Reported measurements

Task: give the experimental result for UNi2Si2 (I4/mmm, ThCr2Si2 type).
Answer: magnetic order antiferromagnetic

Task: give the experimental result for YCo4B (P6/mmm, CeCo4B type).
Answer: magnetic order ferromagnetic

Task: give the experimental result for Nd5Co21B4 (melt-spun).
Answer: magnetic order ferromagnetic

Q: What magnetic order has been measured for BaNi2Fe16O27 (W-type hexagonal ferrite)?
A: ferrimagnetic.

Q: What magnetic order has been measured for AgF2 (ferromagnetic layers coupled antiferromagnetically)?
A: antiferromagnetic.

Task: give the experimental result for SmGa2 (P6/mmm, AlB2 type).
Answer: magnetic order antiferromagnetic

Task: give the experimental result for Ba4Ir3O10 (field-altered crystal grown in weak magnetic field; non-altered crystal is a quantum liquid).
Answer: magnetic order antiferromagnetic

Task: give the experimental result for CeB2C2.
Answer: magnetic order antiferromagnetic

Task: give the experimental result for YBa2Cu3O6 (P4/mmm, tetragonal, undoped).
Answer: magnetic order antiferromagnetic

Q: What magnetic order has been measured for Pr0.67Sr0.33CoO3?
A: ferromagnetic.

Q: What magnetic order has been measured for VOF (rutile)?
A: antiferromagnetic.

Q: What magnetic order has been measured for TbCu4Ag (F-43m, polycrystal, AuBe5 type)?
A: antiferromagnetic.

Task: give the experimental result for Fe (Im-3m, α, bcc, along [100]).
Answer: magnetic order ferromagnetic

Q: What magnetic order has been measured for La1.67Sr0.33NiO4 (charge-ordered stripes)?
A: antiferromagnetic.

Task: give the experimental result for La2CuO4 (G-type, undoped).
Answer: magnetic order antiferromagnetic

Q: What magnetic order has been measured for Lu2V2O7 (Fd-3m, pyrochlore, nominal, oxygen content 7-x)?
A: ferromagnetic.

Task: give the experimental result for CuCr2O4 (tetragonal spinel (c/a < 1), Yafet-Kittel canted).
Answer: magnetic order ferrimagnetic

Task: give the experimental result for UGe2 (oS12).
Answer: magnetic order ferromagnetic

Q: What magnetic order has been measured for Fe0.26W0.74O2.22F0.78 (FeF3 type, hexagonal)?
A: antiferromagnetic.

Q: What magnetic order has been measured for YbFeO3 (Pnma, orthorhombically distorted perovskite, Fe spins, slightly canted with weak ferromagnetic moment)?
A: antiferromagnetic.

Q: What magnetic order has been measured for CrI3 (bulk, out-of-plane spins)?
A: ferromagnetic.

Q: What magnetic order has been measured for LaFe11.4Si1.6 (cubic NaZn13 type)?
A: ferromagnetic.

Task: give the experimental result for ErCuAl (Fe2P type).
Answer: magnetic order ferromagnetic

Q: What magnetic order has been measured for Mn2TiO4?
A: ferrimagnetic.

Q: What magnetic order has been measured for ErPt2?
A: ferromagnetic.

Q: What magnetic order has been measured for Tb2Mo3Si4?
A: antiferromagnetic.

Q: What magnetic order has been measured for DyNi2B2C (body-centred tetragonal)?
A: antiferromagnetic.

Q: What magnetic order has been measured for EuFeO3 (orthorhombic, canted)?
A: antiferromagnetic.

Q: What magnetic order has been measured for Cu2MnIn (Heusler, ordered)?
A: ferromagnetic.

Q: What magnetic order has been measured for Ni3Mn (atomically ordered)?
A: ferromagnetic.

Q: What magnetic order has been measured for Sr2MnWO6 (P21/c, double perovskite)?
A: antiferromagnetic.

Q: What magnetic order has been measured for Fe4N (cubic metallic perovskite)?
A: ferromagnetic.